composition	melting point (lab-measured) [°C]
Pt0.779Rh0.221 (thermocouple alloy, 13 wt% Rh)	1840